Laboratory data

According to lab measurements, ErRh4B4 (bulk, arc melted, nominal composition) has a superconducting temperature of 8.9 K.
According to lab measurements, BaPb0.7Bi0.3O3 (film, evaporated on glass and annealed, nominal composition) has a superconducting temperature of 13.3 K.
According to lab measurements, Sb2Te3 (C2/m, polycrystal, monoclinic C2/m, metastable (quenched from high pressure), fully superconducting below this, ambient pressure) has a superconducting temperature of 1.75 K.
In the laboratory, TlCa2Ba2Cu3O9 (Tl-1223, tetragonal, average for as-grown crystals; nominal oxygen content, not determined) shows a superconducting temperature of 117 K.
In the laboratory, PdTe1.04 shows a superconducting temperature of 2.11 K.
According to lab measurements, Er0.187Ho0.813Rh4B4 has a superconducting temperature of 6 K.
In the laboratory, LaRu4P12 (Im-3, filled skutterudite, Sn flux grown) shows a superconducting temperature of 7.2 K.
In the laboratory, Tl2Ba2Ca2Cu3O10 (Tl-2223) shows a superconducting temperature of 120 K.